Measured properties

## Fe2SiO4 (fayalite)
Experimental results
density: 4.3 g/cm³

## Ag2F
Experimental results
density: 8.6 g/cm³